Measured properties

- Rh (300 K): bulk modulus (experimental) 266.5 GPa
- Mg2Al14O23 (Fd-3m, spinel, 298 K): bulk modulus (experimental) 202.6 GPa
- RbCl (Fm-3m, NaCl type, mean cation polyhedral modulus, equals crystal's by symmetry): bulk modulus (experimental) 16 GPa
- RbI: bulk modulus (experimental) 11.3 GPa
- SiO2 (amorphous, 298 K): bulk modulus (experimental) 37.2 GPa
- Cs (Im-3m, bcc, 4.2 K): bulk modulus (experimental) 2.3 GPa
- Zn (adiabatic, from linear fit to elastic data, 691 K): bulk modulus (experimental) 55.4 GPa
- Sn: bulk modulus (experimental) 52.7 GPa
- Na2CsC60 (cubic, 82 K): bulk modulus (experimental) 21.2 GPa
- Na (300 K): bulk modulus (experimental) 6.8 GPa
- Sn19.3Cu4.7P22I8 (298 K): bulk modulus (experimental) 57 GPa
- NaCa2Mg4AlSi6Al2O22(OH)2 (pargasite, linear P-V fit): bulk modulus (experimental) 97 GPa
- Al (220 K): bulk modulus (experimental) 77.4 GPa
- CsCl: bulk modulus (experimental) 18.2 GPa
- Nb (Im-3m, bcc, derived from single-crystal elastic constants, 298 K): bulk modulus (experimental) 171.8 GPa
- AlN (P63mc, wurtzite): bulk modulus (experimental) 207.9 GPa
- LiC60 (P63/mmc, powder, hcp dimer (Li@C60)2, endohedral Li, dimerised C60 cages, 298 K): bulk modulus (experimental) 10.8 GPa
- NaCl (halite): bulk modulus (experimental) 23 GPa
- Ti (polycrystal, annealed, commercial purity): bulk modulus (experimental) 108 GPa
- SiC (F-43m, 3C): bulk modulus (experimental) 225 GPa
- Al2SiO5 (sillimanite, adiabatic, 298 K): bulk modulus (experimental) 170.8 GPa
- GaP: bulk modulus (experimental) 88.8 GPa
- MnS (alabandite, isothermal): bulk modulus (experimental) 81 GPa
- PuSe: bulk modulus (experimental) 98 GPa